Measured properties

AlN (hexagonal) was studied experimentally, and its piezoelectric coefficient d31 equals -2 pC/N.